As measured, Co75B10Si15 (polycrystal, hcp) is found to have a Curie temperature of 675 K.
As measured, Y3AlFe4O12 is found to have a Curie temperature of 415 K.
Co1.6Ge0.6Fe0.8O4 (ceramic) was studied experimentally, and its Curie temperature equals 407 K.
As measured, La0.7Sr0.3MnO3 (ceramic, rhombohedral, measured at 0.5 T) is found to have a Curie temperature of 372 K.
TmCo12B6 was studied experimentally, and its Curie temperature equals 143.9 K.
As measured, Co79Cr11Zr10 (amorphous) is found to have a Curie temperature of 706 K.
As measured, Mn3GaC (Pm-3m, cubic, ferromagnetic phase above the antiferromagnetic ground state) is found to have a Curie temperature of 248 K.
As measured, La0.7Sr0.3MnO3 is found to have a Curie temperature of 369 K.
UCo0.95Fe0.05Al was studied experimentally, and its Curie temperature equals 29 K.
As measured, Ni49.8Mn28.5Ga21.7 is found to have a Curie temperature of 368 K.
Fe1.6Sn was studied experimentally, and its Curie temperature equals 583 K.
NdOs4Sb12 (Im-3, filled skutterudite) was studied experimentally, and its Curie temperature equals 0.8 K.